Experimental results

formula	second-harmonic coefficient (lab-measured) [pm/V]
LiB3O5 (d31)	0.85
Ba2NaNb5O15 (d33)	18
ZnGeP2 (at 10600 nm, tetragonal, d36, relative to GaAs)	75.41
AgGaSe2 (I-42d, chalcopyrite, d14, relative to GaAs d14 = 90 pm/V)	33.2